The band gap is 2.46 eV for BaZnGeSe4 and 1.5 eV for zinc phosphide.